Reported measurements

[measured] Pt0.901Au0.099: density = 21.2 g/cm³
[measured] CaMgSi2O6 (diopside, natural, 298 K): density = 3.258 g/cm³
[measured] LuI3 (Ce-doped scintillator): density = 5.6 g/cm³
[measured] SiO2 (amorphous, film, oxide on p-Si): density = 2.2 g/cm³
[measured] Cu4Zn8(TeO3)3(OH)18 (P6322, quetzalcoatlite, from X-ray cell): density = 6.12 g/cm³
[measured] Xe (Fm-3m, fcc): density = 3.77 g/cm³
[measured] BeSO4 (printed as specific gravity): density = 2.43 g/cm³
[measured] KAlSi3O8 (microcline): density = 2.55 g/cm³
[measured] Ba4In8Sb16 (orthorhombic, calculated from lattice parameters): density = 6.327 g/cm³
[measured] Np (α, 293 K): density = 20.2 g/cm³
[measured] BaSe2 (C2/c, ThC2 type): density = 4.94 g/cm³
[measured] BaH4(PO2)2 (powder): density = 2.9 g/cm³